Experimental results

composition & method & Young's modulus [GPa] \\
\hline
NaCl (derived from single-crystal elastic constants, along [100]) & experiment & 43.5 \\
(ZrO2)0.97(Y2O3)0.03 (ceramic, tetragonal, static modulus, TZP ceramic 1, 298 K) & experiment & 204 \\